According to lab measurements, BaV2(HPO4)4(H2O) has a unit cell of a = 9.441 Å, b = 7.913 Å, c = 9.521 Å. According to lab measurements, Rb2NaTiF6 (Fm-3m, cubic elpasolite) has a unit cell of a = 8.53 Å. According to lab measurements, SiO2 (coesite) has a unit cell of c = 7.23 Å. In the laboratory, K6C60 (Im-3, bcc) shows a unit cell of a = 11.39 Å. According to lab measurements, PbMoO4 (wulfenite) has a unit cell of a = 5.43 Å, c = 12.11 Å. In the laboratory, Cr3C2 (orthorhombic) shows a unit cell of a = 2.82 Å, b = 5.53 Å, c = 11.47 Å. According to lab measurements, S (face-centred orthorhombic) has a unit cell of a = 10.47 Å. In the laboratory, HfNi (Bf) shows a unit cell of a = 3.218 Å, b = 9.788 Å, c = 4.117 Å. In the laboratory, CsZnF3 (P63/mmc, 6H) shows a unit cell of a = 6.09 Å, c = 14.67 Å. According to lab measurements, La2Pb3Sn3S12 (orthorhombic) has a unit cell of a = 3.97 Å, b = 20.329 Å, c = 11.606 Å. According to lab measurements, NaMnF4(H2O)3 (C2/c setting, 298 K) has a unit cell of a = 16.381 Å, b = 6.676 Å, c = 11.303 Å. According to lab measurements, Ca4YO(BO3)3 has a unit cell of a = 8.08 Å, b = 16.016 Å, c = 3.532 Å.